{"formula": "Cu0.6Ni0.4 (40% Ni, 300 K)", "source": "measured", "resistivity [μΩ cm]": 52.5}
{"formula": "La (291 K)", "source": "measured", "resistivity [μΩ cm]": 59.8}
{"formula": "Fe (electrical conductivity, 273 K)", "source": "measured", "resistivity [μΩ cm]": 9.09}
{"formula": "Nb (Im-3m, bcc, 293 K)", "source": "measured", "resistivity [μΩ cm]": 13.2}
{"formula": "YBa2Cu3O6.95 (optimally doped, in the basal plane, 300 K)", "source": "measured", "resistivity [μΩ cm]": 290}
{"formula": "La (hexagonal)", "source": "measured", "resistivity [μΩ cm]": 58.8}
{"formula": "WSi2 (film, co-sputtered alloy, sintered at 1000 C)", "source": "measured", "resistivity [μΩ cm]": 70}
{"formula": "Ru (300 K)", "source": "measured", "resistivity [μΩ cm]": 7.09}